Reported measurements

[experimental] TiO2 (powder, O 1s, O-Ti component, carbon-doped, mainly anatase with some rutile, for O): core-level binding energy = 529.2 eV
[experimental] Cu3Au (4d3/2, for Au): core-level binding energy = 352.8 eV
[experimental] SrMnO3 (powder, hexagonal perovskite, O 1s, lattice oxygen component, for O): core-level binding energy = 528.1 eV
[experimental] Au (5s, for Au): core-level binding energy = 108 eV
[experimental] TiO2 (2p3/2, C 1s reference 284.8 eV, for Ti): core-level binding energy = 458.7 eV
[experimental] K2SiF6 (powder, 2p3/2, relative to vacuum, charging-corrected with C 1s = 290.0 eV, for K): core-level binding energy = 298.8 eV
[experimental] TiO2 (film, 2p3/2, in passive film on Ti-6Al-4V, for Ti): core-level binding energy = 458.8 eV
[experimental] YBa2Cu3O6.5 (tetragonal, 5s, relative to Fermi level, for Ba): core-level binding energy = 28.8 eV
[experimental] Ce2(SO4)3(H2O)8 (3d3/2, relative to vacuum level, for Ce): core-level binding energy = 909.9 eV
[experimental] V (M1 (3s), for V): core-level binding energy = 66 eV
[experimental] SrF2 (4p, for Sr): core-level binding energy = 21 eV
[experimental] W (4d3/2, for W): core-level binding energy = 255 eV
[experimental] TiO2 (film, 1s, surface carrying Pt deposit (Pt/Ti 0.1), reduced in Ar at 550 C, for O): core-level binding energy = 530 eV
[experimental] W (4f7/2, for W): core-level binding energy = 31 eV
[experimental] CaO (Ca 2p3/2, charge-corrected, for Ca): core-level binding energy = 346.7 eV
[experimental] Zn0.96Mn0.04O (P63mc, polycrystal, wurtzite, 2p3/2, Mn4+ component, for Mn): core-level binding energy = 645 eV
[experimental] Ce2(CO3)3 (3d5/2, for Ce): core-level binding energy = 885 eV
[experimental] Se (3d5/2, for Se): core-level binding energy = 54.6 eV
[experimental] As2Se3 (Se 3d (3/2, 5/2 unresolved), for Se): core-level binding energy = 54.5 eV
[experimental] FeTi (3p, relative to Fermi level, for Ti): core-level binding energy = 33.2 eV
[experimental] Al2Si2O5(OH)4 (powder, kaolinite, 2p, referenced to adventitious C 1s 284.8 eV, for Al): core-level binding energy = 74.4 eV
[experimental] PbS (Pb 4f7/2, C 1s at 285.0 eV, surface etched in 0.1 M HCl, fast-frozen, for Pb): core-level binding energy = 137.8 eV
[experimental] Bi (4p3/2, for Bi): core-level binding energy = 679.4 eV
[experimental] Re (4s, for Re): core-level binding energy = 625.4 eV